composition & method & density [g/cm³] \\
\hline
Tl4PbSe3 (tetragonal, calculated from lattice parameters) & experiment & 9.067 \\
Ta0.8277Mo0.1723 & experiment & 15.44 \\
H2O (ice Ih, 273.15 K) & experiment & 0.9167 \\
Te2I (Pnma, X-ray density) & experiment & 5.88 \\
NaCdSbS3 (monoclinic, X-ray density) & experiment & 4.23 \\
C (diamond, natural diamond) & experiment & 3.5 \\
TbRh1.1Sn3.6 (phase III, face-centred cubic, 298 K) & experiment & 8.7 \\
MgF2 (polycrystal, hot-pressed) & experiment & 3.2 \\
Sr0.7La0.3Fe11.7Co0.3O19 (P63/mmc, M-type hexaferrite) & experiment & 5.19 \\
ZrSiO4 & experiment & 4.65 \\
U2AlCu9 (P63/mmc, MgZn2 type) & experiment & 9.05 \\
Pd0.885Ru0.115 & experiment & 12.03 \\